compound, source, thermal conductivity [W/(cm K)]
Mo (70 K), measured, 2.3
"Al (99.996+% pure, recommended value, 70 K)", measured, 5
Mo (2800 K), measured, 0.856
"C (Fd-3m, diamond, synthetic type IIA, 36% C13 in feed methane, 298 K)", measured, 8.46
Ge (solid near melting point), measured, 0.17
"C (Fd-3m, film, diamond, CVD film, sample SQ-X, round robin mean, 35% scatter)", measured, 14.9
"MnSi1.72 (along [001], 573 K)", measured, 0.018
Mo (2273 K), measured, 0.8
Ge (sample resistivity 0.0010 ohm cm), measured, 0.636
CsBr (367.5 K), measured, 0.00776
"H2O (ordinary hexagonal ice, approximate, 100 K)", measured, 0.075
"TiC (Fm-3m, fcc B1, 293 K)", measured, 0.17
"Li (Im-3m, bcc, 298 K)", measured, 0.848
"Gd3Sc2Ga3O12 (garnet, Nd-doped, 2e20 cm-3)", measured, 0.07
Ni3Sn4 (monoclinic), measured, 0.196
"Y2O3 (Nd-doped, 2.7e20 Nd per cm3, 81 K)", measured, 0.568